Measured properties

Ce (calorimetric, 298 K) | lab-measured | Debye temperature 138 K